Measured properties

composition & method & band gap [eV] \\
\hline
Si (indirect, optical absorption, 77 K) & experiment & 1.15 \\
AgGaO2 (β, cristobalite type) & experiment & 2.18 \\
CuAlS2 (I-42d, chalcopyrite, approximate value) & experiment & 3.5 \\
PbTe (Fm-3m, NaCl type, direct, at L point, 77 K) & experiment & 0.22 \\
Ag0.22In0.22Zn1.56S2 (solid solution photocatalyst, Pt-loaded) & experiment & 2.3 \\
GaP (indirect, X conduction-band minimum above valence band top) & experiment & 2.33 \\
CuGa0.25In0.75Se2 (I-42d, chalcopyrite) & experiment & 1.13 \\
K2La2Ti3O10 & experiment & 3.6 \\
Al2O3 (film, atomic layer deposited, gap lower than annealed) & experiment & 7.0 \\
PbBiO2I & experiment & 1.9 \\
WS2 (2H, bulk) & experiment & 1.3 \\
Ga0.5In0.5P (film, direct, lattice-matched to GaAs, 298 K) & experiment & 1.89 \\